Values from experiment

Q: What bond length has been measured for K2NbOF5 (P4/nmm, four equivalent F atoms (F2), for Nb-F)?
A: 1.84 Å.

Q: What bond length has been measured for ThTe (Pm-3m, CsCl type, for Th-Te)?
A: 3.32 Å.

Q: What bond length has been measured for Ni3S2 (R32, powder, low-temperature modification (heazlewoodite), shorter pair of the distorted NiS4 tetrahedron, for Ni-S)?
A: 2.25 Å.

Task: give the experimental result for Pr (Fm-3m, fcc, for Pr-Pr).
Answer: bond length 3.65 Å

Task: give the experimental result for KH3(SeO4)2 (H2SeO4 group, O coordinated by 2 metals only, for Se-O).
Answer: bond length 1.592 Å

Task: give the experimental result for Ce2O2S (P-3m1, La2O3 type, for Ce-S).
Answer: bond length 3.04 Å

Task: give the experimental result for YBa2Cu3O6.35 (P4/mmm, tetragonal, Y-O(3) bond, for Y-O).
Answer: bond length 2.401 Å

Q: What bond length has been measured for NH4IO3 (mean of three short bonds, for I-O)?
A: 1.8 Å.

Q: What bond length has been measured for PdCl2 (α, for Pd-Cl)?
A: 2.31 Å.

Task: give the experimental result for TeCl4 (shortest primary bond, Te2 site, for Te-Cl).
Answer: bond length 2.3 Å

Task: give the experimental result for LiN2H3BH3 (P21/c, α, for N-N, 298 K).
Answer: bond length 1.469 Å

Q: What bond length has been measured for CuF2 (four short bonds, for Cu-F)?
A: 1.93 Å.

Task: give the experimental result for K2ReBr6 (Fm-3m, K2PtCl6 type, for Re-Br).
Answer: bond length 2.5 Å

Q: What bond length has been measured for CuUO2(OH)4 (P-1, vandenbrandeite, shorter axial uranyl bond, for U-O)?
A: 1.77 Å.

Task: give the experimental result for Rb3H(SeO4)2 (powder, O coordinated by 3 metals only, for Se-O).
Answer: bond length 1.62 Å

Q: What bond length has been measured for Bi (rhombic, for Bi-Bi)?
A: 3.07 Å.

Task: give the experimental result for Zn2Cu(AsO4)2 (P-1, stranskiite, square-planar Cu site, longer distance, for Cu-O).
Answer: bond length 2.014 Å

Task: give the experimental result for MnB2 (P6/mmm, AlB2 type, for B-B).
Answer: bond length 1.736 Å

Task: give the experimental result for MgO (Fm-3m, NaCl type, for Mg-O).
Answer: bond length 2.11 Å

Task: give the experimental result for BaFe12O19 (P63/mmc, magnetoplumbite, Ba-O(3), for Ba-O).
Answer: bond length 2.952 Å

Q: What bond length has been measured for GeO2 (P3221, α-quartz-like, longer of two independent distances, for Ge-O)?
A: 1.741 Å.

Task: give the experimental result for KH2PO4 (I-42d, tetragonal, for P-O, 132 K).
Answer: bond length 1.541 Å

Task: give the experimental result for Mo4P3 (Mo4P3 type, oP56, approximate average Mo-P distance, for Mo-P).
Answer: bond length 2.48 Å

Q: What bond length has been measured for K2NbOF5 (for Nb-O)?
A: 1.68 Å.